YbPd2Si2 has a band gap of 0 eV. It is a metal. YbNiSn has a band gap of 0 eV. It is a metal.